Measured properties

AlSb (F-43m, zincblende, 293 K) by measurement -> unit cell a = 6.13 Å
Si0.218V0.694B0.088 (Pm-3n, A15) by measurement -> unit cell a = 4.722 Å
Ba2ErNbO6 (Fm-3m, cubic double perovskite) by measurement -> unit cell a = 8.427 Å
RbAl(SO4)2 (hexagonal) by measurement -> unit cell a = 4.75 Å, c = 8.313 Å
Al74Pd16Os10 (1/0 cubic approximant, doubled cubic cell) by measurement -> unit cell a = 15.5 Å
ZrSnTe (tetragonal) by measurement -> unit cell a = 4.055 Å, c = 8.711 Å
NiB (oC8) by measurement -> unit cell a = 2.93 Å
Na2Cu(SO4)2(H2O)2 (kroehnkite) by measurement -> unit cell a = 5.79 Å, b = 12.61 Å, c = 5.49 Å
Ca3SiO5 (triclinic) by measurement -> unit cell a = 11.67 Å, b = 14.24 Å, c = 13.72 Å
SnS (orthorhombic) by measurement -> unit cell a = 4.33 Å, b = 3.98 Å, c = 11.19 Å
Cu2ZnSnS4 (I-4, kesterite) by measurement -> unit cell a = 5.44 Å, c = 10.88 Å
Ba(La0.67W0.33)O3 ((NH4)3FeF6 type) by measurement -> unit cell a = 8.58 Å
NaLaO2 (α-LiFeO2 type) by measurement -> unit cell a = 4.8 Å, c = 11.29 Å
IrSb2 (E1_b, monoclinic) by measurement -> unit cell a = 5.63 Å, b = 6.573 Å, c = 3.575 Å
CoCr2O4 (spinel) by measurement -> unit cell a = 8.332 Å
Mg3Si4O10(OH)2 (talc) by measurement -> unit cell a = 5.287 Å, b = 9.158 Å, c = 18.95 Å
Ag3AsS3 (xanthoconite) by measurement -> unit cell a = 12 Å, b = 6.26 Å, c = 17.08 Å
Zn0.20Cu1.80Se (orthorhombic, ingot annealed at 100 C for 350 h) by measurement -> unit cell a = 4.117 Å, b = 7.037 Å, c = 20.394 Å
Co3Hf (Fd-3m, C15, 298 K) by measurement -> unit cell a = 6.833 Å
SnAs (Fm-3m, NaCl type) by measurement -> unit cell a = 5.681 Å
BaTi0.96Zr0.04O3 (powder, cubic) by measurement -> unit cell a = 4.017 Å
NbSe2 (12-layer hexagonal-cell polytype, Z = 4) by measurement -> unit cell a = 3.44 Å, c = 25.24 Å
Cs2Hg6S7 (tetragonal) by measurement -> unit cell a = 13.958 Å, c = 4.159 Å
IF5 by measurement -> unit cell a = 15.07 Å, b = 6.836 Å, c = 18.24 Å